Task: give the experimental result for Au (Fm-3m, cubic close packed, 298 to 773 K).
Answer: linear thermal expansion coefficient 15.35 10⁻⁶/K

Task: give the experimental result for Te (trigonal, along c).
Answer: linear thermal expansion coefficient -2.5 10⁻⁶/K

Q: What linear thermal expansion coefficient has been measured for Re (hcp, along c)?
A: 4.96 10⁻⁶/K.

Task: give the experimental result for Y2O3 (ceramic).
Answer: linear thermal expansion coefficient 7.4 10⁻⁶/K

Q: What linear thermal expansion coefficient has been measured for In0.998Pb0.002 (along c, 300 K)?
A: -9 10⁻⁶/K.

Task: give the experimental result for U (alpha, along a, 273 to 923 K).
Answer: linear thermal expansion coefficient 36.5 10⁻⁶/K

Task: give the experimental result for CdS (300 K).
Answer: linear thermal expansion coefficient 4.7 10⁻⁶/K

Q: What linear thermal expansion coefficient has been measured for NH4H2PO4 (KDP type, mean over the temperature range investigated, in the basal plane)?
A: 39.3 10⁻⁶/K.

Task: give the experimental result for InAs (cubic).
Answer: linear thermal expansion coefficient 4 10⁻⁶/K

Task: give the experimental result for La0.4Sr0.6Co0.8Fe0.2O3 (perovskite, 373 to 923 K).
Answer: linear thermal expansion coefficient 16.2 10⁻⁶/K

Q: What linear thermal expansion coefficient has been measured for Al6Si2O13 (ceramic, mullite, 298 to 373 K)?
A: 3.2 10⁻⁶/K.

Task: give the experimental result for BeO (ceramic, typical value).
Answer: linear thermal expansion coefficient 10.4 10⁻⁶/K

Task: give the experimental result for RbBr (200 to 300 K).
Answer: linear thermal expansion coefficient 34.7 10⁻⁶/K

Q: What linear thermal expansion coefficient has been measured for B4C (ceramic)?
A: 3.06 10⁻⁶/K.

Q: What linear thermal expansion coefficient has been measured for Sn (polycrystal, β, random orientation, 273 to 373 K)?
A: 23 10⁻⁶/K.

Task: give the experimental result for Al2TiO5 (pseudobrookite, linear regression of lattice parameter, relative to 0 C, along a, 293 to 1293 K).
Answer: linear thermal expansion coefficient 10.88 10⁻⁶/K

Task: give the experimental result for UN (fcc, 298 K).
Answer: linear thermal expansion coefficient 7.52 10⁻⁶/K

Q: What linear thermal expansion coefficient has been measured for Ru (P63/mmc, hcp)?
A: 6.4 10⁻⁶/K.

Q: What linear thermal expansion coefficient has been measured for U (β, along c, 935 to 973 K)?
A: 4.7 10⁻⁶/K.

Q: What linear thermal expansion coefficient has been measured for YbB12 (77 to 293 K)?
A: 2 10⁻⁶/K.

Q: What linear thermal expansion coefficient has been measured for Cu3SbSe4 (sphalerite type)?
A: 12.4 10⁻⁶/K.

Task: give the experimental result for La (along c, 293 K).
Answer: linear thermal expansion coefficient 15 10⁻⁶/K

Q: What linear thermal expansion coefficient has been measured for La2Zr2O7 (Fd-3m, pyrochlore, mean value, 293 to 1273 K)?
A: 9.1 10⁻⁶/K.

Q: What linear thermal expansion coefficient has been measured for Cu0.776Mn0.224 (well-annealed alloy, provisional evaluated values, 500 K)?
A: 22 10⁻⁶/K.

Q: What linear thermal expansion coefficient has been measured for Si3N4 (amorphous, film, high-temperature CVD, representative value)?
A: 4 10⁻⁶/K.

Task: give the experimental result for Ag (1073 K).
Answer: linear thermal expansion coefficient 26 10⁻⁶/K

Q: What linear thermal expansion coefficient has been measured for Fe (298 K)?
A: 11.8 10⁻⁶/K.

Task: give the experimental result for GaPO4 (GaPO-34, CHA-type, along b, 260 to 460 K).
Answer: linear thermal expansion coefficient 2.15 10⁻⁶/K

Task: give the experimental result for Pb (Fm-3m, fcc, 298 K).
Answer: linear thermal expansion coefficient 28.3 10⁻⁶/K

Task: give the experimental result for BeO (1473 to 2273 K).
Answer: linear thermal expansion coefficient 13.4 10⁻⁶/K

Task: give the experimental result for Mg(OH)2 (P-3m1, brucite, CdI2 type, in the basal plane).
Answer: linear thermal expansion coefficient 11 10⁻⁶/K

Q: What linear thermal expansion coefficient has been measured for CaZr4(PO4)6 (NZP type, along a, 302 to 1273 K)?
A: -1.1 10⁻⁶/K.